Measured properties

As measured, CaMgSiO4 (Pnma, monticellite) is found to have a density of 3.15 g/cm³. TlFeS2 (raguinite) was studied experimentally, and its density equals 6.4 g/cm³. As measured, MgO (cubic, 298 K) is found to have a density of 3.5761 g/cm³. As measured, CuFeS2 (tetragonal, experimental density) is found to have a density of 4.18 g/cm³. Cu3VS4 (P-43m, sulvanite) was studied experimentally, and its density equals 3.86 g/cm³. As measured, CaUO2(CO3)2(H2O)3 (metazellerite) is found to have a density of 3.66 g/cm³. MgEr2S4 (MnY2S4 type) was studied experimentally, and its density equals 5.47 g/cm³. As measured, SrSO4 (celestite, 298 K) is found to have a density of 3.972 g/cm³. CeVO3 (perovskite, from unit-cell volume) was studied experimentally, and its density equals 6.69 g/cm³. VOSO4(H2O)6 (stanleyite) was studied experimentally, and its density equals 2.01 g/cm³. As measured, Mn3Al2Si3O12 (spessartite, specific gravity, natural mineral, 298 K) is found to have a density of 4.19 g/cm³. Lu1.8Gd0.2SiO5 (Ce-doped) was studied experimentally, and its density equals 7.3 g/cm³.